compound & method & Grüneisen parameter \\
\hline
Fe2SiO4 & experiment & 1.25 \\